composition, source, reflectance [%]
"C (at 800 nm, graphite)", experimental, 25